Reported measurements

[measured] LaFeAsO0.89F0.11 (powder, relative to alpha-Fe, for Fe, 298 K): isomer shift = 0.45 mm/s